Measured properties

In the laboratory, Na7H4Mn(IO6)3(H2O)17 (Pbcn, mean distance, for I-O) shows a bond length of 1.95 Å. In the laboratory, PbFCl (PbFCl type, four nearest Cl, a fifth at 3.21 A, for Pb-Cl) shows a bond length of 3.07 Å. In the laboratory, Ti4O7 (intermediate triclinic, average over Ti(1) octahedron, for Ti-O, 140 K) shows a bond length of 2.011 Å. In the laboratory, Ni2SiO4 (Pnma, olivine, mean over both octahedral metal sites, for Ni-O, 297 K) shows a bond length of 2.089 Å. According to lab measurements, Cr(NH3)6FeF6 (for Cr-N) has a bond length of 2.073 Å. In the laboratory, NpN (Fm-3m, rocksalt, for Np-N) shows a bond length of 2.4435 Å. According to lab measurements, Si3N4 (P31c, α, average, for Si-N) has a bond length of 1.74 Å. In the laboratory, LiLuGeO4 (Pnma, olivine type, average over LiO6 octahedron, for Li-O) shows a bond length of 2.235 Å. In the laboratory, Fe (Im-3m, β (paramagnetic bcc), high-temperature phase, for Fe-Fe) shows a bond length of 2.513 Å. In the laboratory, LiV2O4 (minimum V-O distance, for V-O, 20 K) shows a bond length of 1.97 Å. In the laboratory, CaSi2 (for Ca-Si) shows a bond length of 2.99 Å. In the laboratory, Mg3(PO4)2(H2O)22 (mean over PO4 tetrahedra, for P-O) shows a bond length of 1.545 Å. In the laboratory, PbCl2 (for Pb-Cl) shows a bond length of 2.98 Å. In the laboratory, CsICl2 (for Cs-Cl) shows a bond length of 3.66 Å. In the laboratory, Ba (bcc, for Ba-Ba, 293 K) shows a bond length of 4.35 Å. According to lab measurements, Fe8N (α'', for Fe-N) has a bond length of 2.02 Å.